Reported measurements

Researchers measured C (diamond, indenter tip) and found that its Poisson's ratio is 0.07.

Researchers measured Ge (300 K) and found that its Poisson's ratio is 0.3.